Laboratory data

Experiment gives Y (hcp) a work function of 3.23 eV. Experiments find that Nb (value at 0 K) has a work function of 4 eV. Experiment gives Ta a work function of 3.96 eV. Experiment gives Cd (clean surface in vacuum) a work function of 4.1 eV. Experiments find that W (bcc, apparent) has a work function of 4.55 eV. Experiment gives Al (very clean surface, typical value) a work function of 4.3 eV. Experiment gives Rb a work function of 2.23 eV. Experiments find that Ba has a work function of 2.51 eV.